Experimental results

By experiment, one obtains for Fe3O4 a saturation moment per atom of 0.57 μB.
By experiment, one obtains for Zn0.98Co0.02O (film, approximate, printed per Co, only about 15% of Co ions ferromagnetic) a saturation moment per atom of 0.005 μB.
By experiment, one obtains for Ti8Mn3Ru18B8 (at 7 T, 5 K) a saturation moment per atom of 0.0151 μB.
By experiment, one obtains for Sr2CrReO6 (polycrystal, double perovskite, 5 K) a saturation moment per atom of 0.089 μB.
Measurements on Ni0.9124Cr0.0876 (extrapolated to 0 K from magnetization above 110 K) yield a saturation moment per atom of 0.23 μB.
By experiment, one obtains for GdCo5 (crystalline compound, 4.2 K) a saturation moment per atom of 0.2 μB.
Measurements on Fe (derived from saturation magnetisation) yield a saturation moment per atom of 2.22 μB.
Measurements on GdCo3B2 yield a saturation moment per atom of 1.07 μB.
By experiment, one obtains for Fe3Si (Fm-3m, D0_3 (AlFe3 type), 6.5 K) a saturation moment per atom of 1.21 μB.
Measurements on Ni0.802Cu0.198 (in 25 kOe field) yield a saturation moment per atom of 0.39 μB.
By experiment, one obtains for Er6Mn23 (in applied field of 50 kOe, 4.2 K) a saturation moment per atom of 1.24 μB.
By experiment, one obtains for Mg0.25Mn1.75SnO4 (Fd-3m, spinel, mean Mn valence 2.14) a saturation moment per atom of 0.116 μB.